Reported measurements

- CdTe (300 K): electron mobility (experimental) 800 cm²/(V s)
- TiC0.969 (Hall, 298 K): electron mobility (experimental) 12.21 cm²/(V s)
- Ga2O3 (5.1e+16 carriers per cm³, β, undoped n-type, Bridgman grown): electron mobility (experimental) 90.5 cm²/(V s)
- AlP (F-43m, 1e+17 carriers per cm³, zincblende, 77 K): electron mobility (experimental) 30 cm²/(V s)